Laboratory data

## GaAs (acceptor, deep, one of two levels listed, for Cu)
Measured results
defect level above the valence band: 0.47 eV

## InP (hole trap, Mn on In site, hole emission from Mn3+ to valence band, MOVPE-grown p-type, for Mn)
Measured results
defect level above the valence band: 0.25 eV